Experiments find that HgTe (high-temperature value) has a Grüneisen parameter of 0.46.
Experiments find that KCl (Fm-3m, halite) has a Grüneisen parameter of 1.45.
Experiments find that CsCl (Pm-3m, CsCl structure, 298 K) has a Grüneisen parameter of 2.24.
Experiments find that Ta has a Grüneisen parameter of 1.69.
Experiments find that Tb has a Grüneisen parameter of 0.8.
Experiments find that Al (commercial-purity Al 1060, 293 K) has a Grüneisen parameter of 2.01.
Experiments find that Pt has a Grüneisen parameter of 2.9.
Experiment gives Ni (nominal value, 300 K) a Grüneisen parameter of 1.8.
Experiment gives Sn a Grüneisen parameter of 2.1.
Experiment gives MgAl2O4 (Fd-3m, spinel, thermodynamic, with Hill average bulk modulus, 298 K) a Grüneisen parameter of 1.403.
Experiments find that Re has a Grüneisen parameter of 2.44.
Experiments find that Ta has a Grüneisen parameter of 1.67.
Experiment gives Hg2Cl2 (tetragonal, isotropic Hill average from single-crystal elastic constants, 298 K) a Grüneisen parameter of 1.387.
Experiment gives LiCl (Fm-3m, rock salt, from measured expansion, bulk modulus and Cp, 295 K) a Grüneisen parameter of 1.821.
Experiments find that Pt (derived from expansion, compressibility and heat capacity) has a Grüneisen parameter of 2.54.
Experiment gives Zr (P63/mmc, hcp, 293 K) a Grüneisen parameter of 0.9.
Experiment gives Mg2SiO4 (forsterite) a Grüneisen parameter of 1.15.
Experiments find that CsF (Fm-3m, NaCl structure, 298 K) has a Grüneisen parameter of 1.49.
Experiment gives In a Grüneisen parameter of 2.24.
Experiments find that Mg2SiO4 (Fd-3m, spinel, from measured heat capacity, volume, expansion and bulk modulus) has a Grüneisen parameter of 1.2.
Experiments find that Rb has a Grüneisen parameter of 1.06.
Experiments find that Pt has a Grüneisen parameter of 2.6.
Experiments find that B (β, rhombohedral, high-temperature value) has a Grüneisen parameter of 1.
Experiment gives NaBr (at normal volume (V/V0 = 1)) a Grüneisen parameter of 1.56.
Experiment gives N2 (Pa-3, α, 10 K) a Grüneisen parameter of 2.44.
Experiments find that CsI (Pm-3m, CsCl structure, 298 K) has a Grüneisen parameter of 2.
Experiment gives V (derived from tabulated expansion, bulk modulus, density and specific heat) a Grüneisen parameter of 1.324.
Experiment gives FeCO3 (R-3c, siderite, derived from measured expansion, bulk modulus, density, heat capacity, 300 K) a Grüneisen parameter of 1.17.
Experiments find that SrO (Fm-3m, NaCl structure, thermodynamic) has a Grüneisen parameter of 1.68.
Experiment gives Au a Grüneisen parameter of 2.85.
Experiment gives Al2O3 a Grüneisen parameter of 1.18.
Experiment gives Co a Grüneisen parameter of 1.93.